GdScO3 (film, orthorhombic, epitaxial twinned film on SrTiO3(100), a and b not resolved) | measured | unit cell b = 5.7 Å
MnAl (P4/mmm, L1_0) | measured | unit cell a = 3.94 Å, c = 3.56 Å
AgCl (Fm-3m, chlorargyrite) | measured | unit cell a = 5.554 Å
LuMnO3 (P63cm, hexagonal) | measured | unit cell a = 6.046 Å, c = 11.41 Å